Laboratory data

Experiments find that HfB2 (P6/mmm, AlB2 type) has a density of 11200 kg/m³.
Experiment gives Ga (293 K) a density of 5950 kg/m³.
Experiment gives Ca5(PO4)3F (fluorapatite, 298 K) a density of 3210 kg/m³.
Experiment gives Re (P63/mmc, hcp) a density of 21000 kg/m³.